{"formula": "NbC (Fm-3m, B1, 300 K)", "source": "lab-measured", "shear modulus [GPa]": 188}
{"formula": "AgCl", "source": "lab-measured", "shear modulus [GPa]": 8.1}
{"formula": "PbMo6S8 (Chevrel, from transverse sound mode, sample density 5.75 g/cm3, 100 K)", "source": "lab-measured", "shear modulus [GPa]": 21}
{"formula": "Zr", "source": "lab-measured", "shear modulus [GPa]": 36}
{"formula": "CaWO4 (scheelite, isotropic average, 298 K)", "source": "lab-measured", "shear modulus [GPa]": 37}
{"formula": "Be (α, hexagonal)", "source": "lab-measured", "shear modulus [GPa]": 135}
{"formula": "Nb (0 K)", "source": "lab-measured", "shear modulus [GPa]": 38}
{"formula": "ZrB2 (ceramic)", "source": "lab-measured", "shear modulus [GPa]": 220}
{"formula": "Be (polycrystal, structural-grade sheet)", "source": "lab-measured", "shear modulus [GPa]": 138}
{"formula": "Mg2SiO4 (polycrystal, forsterite, polycrystalline average, 298 K)", "source": "lab-measured", "shear modulus [GPa]": 82}
{"formula": "Ti3Al ((1-100) face, relaxed modulus for {1-100}<11-20> slip system, derived from measured elastic constants, not polycrystal average, along [11-20])", "source": "lab-measured", "shear modulus [GPa]": 47}
{"formula": "Er (average of experimental values, 298 K)", "source": "lab-measured", "shear modulus [GPa]": 30}